Task: give the experimental result for Rh (microhardness HV0.02).
Answer: Vickers hardness 132 kgf/mm²

Task: give the experimental result for Rh0.17Cu0.83 (microhardness, HV0.02).
Answer: Vickers hardness 202 kgf/mm²

Q: What Vickers hardness has been measured for Lu (10 kg load)?
A: 77 kgf/mm².

Task: give the experimental result for Eu (Im-3m, bcc, approximate).
Answer: Vickers hardness 20 kgf/mm²

Task: give the experimental result for Pt0.678Rh0.322 (annealed, 20 wt% Rh).
Answer: Vickers hardness 90 kgf/mm²

Task: give the experimental result for TaC (microhardness).
Answer: Vickers hardness 2380 kgf/mm²

Task: give the experimental result for Ta (electron-beam melted).
Answer: Vickers hardness 110 kgf/mm²

Task: give the experimental result for SiO2 (amorphous, 0.1 kg load).
Answer: Vickers hardness 650 kgf/mm²